Measured properties

Task: give the experimental result for CuInSe2 (I-42d, tetragonal).
Answer: density 5.8 g/cm³

Task: give the experimental result for TiO2 (P42/mnm, powder, rutile, X-ray density).
Answer: density 4.2 g/cm³

Task: give the experimental result for Cs (4 K).
Answer: density 2 g/cm³

Task: give the experimental result for Mo3P (V3S type, 298 K).
Answer: density 9.1 g/cm³

Task: give the experimental result for Sr2Nb2O7.
Answer: density 5.2 g/cm³

Task: give the experimental result for HgSb4S8 (C2/c, livingstonite, X-ray density).
Answer: density 4.9 g/cm³

Q: What density has been measured for Al2O3 (ceramic, 99.5% purity)?
A: 4 g/cm³.

Q: What density has been measured for CrCl3(H2O)6 (R-3c, [Cr(H2O)6]Cl3 isomer)?
A: 1.8 g/cm³.